NaCl (Fm-3m, B1, to B2, CsCl type) | experimental | transition pressure 26.8 GPa
SmS (Fm-3m, NaCl type, to CsCl type) | experimental | transition pressure 42 GPa
Cs (Im-3m, cI2, W type (bcc), to cF4, Cu type (fcc), 298 K) | experimental | transition pressure 2.3 GPa
KClO3 (473 K) | experimental | transition pressure 0.7581 GPa